Reported measurements

Ag (at 1000 nm, band 0.9-1.1 um, 298 K) | lab-measured | reflectance 96 %
Ir (natural mineral, in air) | lab-measured | reflectance 82 %